Experimental results

Ag (typical value, moderate temperatures) | experimental | thermal conductivity 415.4 W/(m K)